Measured properties

Task: give the experimental result for DyRh4B4.
Answer: Curie temperature 12.03 K

Task: give the experimental result for CrTe2 (1T, CVD-grown flake about 7.6 nm thick).
Answer: Curie temperature 212 K

Task: give the experimental result for Mn0.98CoGe (polycrystal, as-prepared, furnace-cooled; martensitic transition at 314 K).
Answer: Curie temperature 303 K

Task: give the experimental result for La0.667Ca0.333MnO3 (film, 400 A epitaxial layer on SrTiO3, reduced from bulk, possibly by strain).
Answer: Curie temperature 165 K

Task: give the experimental result for La0.5Ca0.5MnO3 (at 1610 Oe).
Answer: Curie temperature 245 K

Q: What Curie temperature has been measured for GdFe10.5W1.5 (I4/mmm, ThMn12 type)?
A: 550 K.

Task: give the experimental result for Fe1.4Ga1.6O4 (spinel).
Answer: Curie temperature 213 K

Q: What Curie temperature has been measured for Dy (upper limit of ferromagnetic regime, below the Néel temperature)?
A: 85 K.